Experimental results

[experimental] Be13Y: melting point = 1920 °C
[experimental] CuInSe2: melting point = 986 °C
[experimental] PuBr3 (orthorhombic): melting point = 681 °C
[experimental] H4P2O5: melting point = 38 °C
[experimental] Li: melting point = 178 °C
[experimental] Se (gray (metallic), hexagonal): melting point = 217 °C
[experimental] PbGa6Te10 (incongruent): melting point = 737 °C
[experimental] Mo5Ge3 (incongruent, peritectic, approximate): melting point = 1730 °C
[experimental] Fe3C (orthorhombic): melting point = 1250 °C
[experimental] Mg5Hg3: melting point = 562 °C
[experimental] HCl(H2O)2 (solid): melting point = -18 °C
[experimental] Ag2S: melting point = 838 °C
[experimental] Ca3B2O6 (congruent): melting point = 1480 °C
[experimental] SeOCl2: melting point = 10 °C
[experimental] Li2GeO3 (monoclinic): melting point = 1240 °C
[experimental] CaF2: melting point = 1390 °C
[experimental] Bi4Ge3O12 (I-43d, eulytine): melting point = 1050 °C
[experimental] K2TiCl4: melting point = 705 °C
[experimental] Nb2O5: melting point = 1490 °C
[experimental] InSb (congruent): melting point = 530 °C
[experimental] Nd (β bcc): melting point = 1020 °C
[experimental] AuCd (Pm-3m, B2): melting point = 627 °C
[experimental] SeO2 (above the 1 atm sublimation temperature): melting point = 340 °C
[experimental] XeF6 (monoclinic): melting point = 49 °C